It takes 2.3 eV to lift an electron across the energy gap of Al1.04In0.96P2. Ca5In2Sb6 has a 0.64 eV energy gap.